Values from experiment

formula & method & superconducting temperature [K] \\
\hline
Bi2Sr2CaCu2O8 (nominal value) & experiment & 80 \\
HgBa2Ca2Cu3O8.5 (nominal composition) & experiment & 134 \\
V3Si (fast-neutron irradiated 4x10^20 cm^-2, unannealed) & experiment & 1.55 \\
YBa2Cu3O7 (film, oxygen content given only as O7-x; epitaxial film on LaAlO3) & experiment & 90.7 \\
La0.7Cu0.3 (amorphous) & experiment & 3.5 \\
YBa2Cu3O6.6 (onset, as grown, oxygen content approximate) & experiment & 70 \\
K3C60 (nominal composition, bulk sample) & experiment & 18 \\
PrOs4Sb12 (onset, zero field) & experiment & 1.8 \\
Zr (bulk, at one atmosphere) & experiment & 0.6 \\
MgB2 (maximum reported, rounded) & experiment & 40 \\
GdMo6Se8 (hR15) & experiment & 5.6 \\
Bi2Sr2CaCu2O8 (polycrystal, 2212, midpoint, after 1.5e15 per cm2 of 400 MeV oxygen ions) & experiment & 81 \\
Nb21.5Ta18.1Ti15.9Zr14.4Hf16.6V13.5 & experiment & 5.09 \\
Ag1.2Mo6Se8 (hR15 (Mo6PbS8 type)) & experiment & 5.9 \\
HfN (Fm-3m, B1 (NaCl)) & experiment & 8.8 \\
TiH0.14 (α, hydrogen or deuterium implanted at low temperature, maximum value, disordered layer) & experiment & 4.95 \\